Laboratory data

formula, source, linear thermal expansion coefficient [10⁻⁶/K]
"Ca5(CrO4)3Cl (β, apatite, along c, 973 to 1073 K)", experimental, 22.7
VN (293 to 1373 K), experimental, 9.2
"SiO2 (amorphous, quartz glass, 273 to 573 K)", experimental, 0.55
"Al2O3 (along c, 100 to 273 K)", experimental, 3.01